Measured properties

formula, source, unit cell
PdO (P42/mmc), experimental, "a = 3.03 Å, c = 5.33 Å"
CoSO4H2O, experimental, "a = 7.479 Å, b = 7.582 Å, c = 6.971 Å"
"Ni12P5 (LT, as-cast multiphase sample, 0.1-0.2 at.% Sn)", experimental, a = 8.645 Å
"Fe0.97Ge0.03 (Im-3m, bcc, water quenched from 1000 K, about 0.03 at.% C added)", experimental, a = 2.876 Å
"Yb8LiGe13 (P21/b setting, unique axis c)", experimental, "a = 11.317 Å, b = 15.577 Å, c = 10.817 Å"
"KNbO3 (film, epitaxial on (100) SrTiO3, pseudocubic cell)", experimental, a = 4.004 Å
(SnSe)2.3VSe2 (film), experimental, c = 17.828 Å
Ge2.8Sb2Te5.8 (cubic), experimental, a = 6.049 Å
Ba2Li3(PO3)7 (P21/a setting), experimental, "a = 18.014 Å, b = 8.535 Å, c = 11.584 Å"
CeO2 (fcc), experimental, a = 5.411 Å
LiLuF4 (I41/a), experimental, "a = 5.13 Å, c = 10.55 Å"
Mg6Al2(CO3)(OH)16(H2O)4 (hydrotalcite), experimental, "a = 6.14 Å, c = 46.24 Å"
"Ca4.2Na0.1(Si5.5Al0.5O17H2)(H2O)4 (1.1-nm tobermorite (anomalous), orthorhombic, pseudocell, typical data)", experimental, "a = 5.63 Å, b = 3.69 Å, c = 22.8 Å"
NiAs2 (oP6), experimental, a = 4.79 Å
"RbHS (Fm-3m, cubic B1, high-temperature phase above 130 C)", experimental, a = 6.92 Å
"KDy2Cl7 (monoclinic, unconventional setting P112_1/a)", experimental, "a = 12.739 Å, b = 6.881 Å, c = 12.621 Å"
"ZnGa2Te4 (defect chalcopyrite structure uncertain, 298 K)", experimental, "a = 5.937 Å, c = 11.87 Å"
"Y5Ge3 (P63/mcm, powder, D8_8 (Mn5Si3 type))", experimental, "a = 8.471 Å, c = 6.35 Å"
Cu2Se (berzelianite (cubic)), experimental, a = 5.85 Å
FeMo2B2 (M3B2 (tetragonal)), experimental, "a = 5.807 Å, c = 3.142 Å"
"UGa3 (Pm-3m, Cu3Au type)", experimental, a = 4.257 Å
"HI (face-centred cubic, 130 K)", experimental, a = 6.246 Å
"Nd0.85Fe4Sb12 (Im-3, skutterudite)", experimental, a = 9.141 Å
"W2C (Fm-3m, β, NaCl type)", experimental, a = 4.222 Å